Experimental results

LiHF2 (298 K) by measurement -> standard entropy 17 cal/(mol K)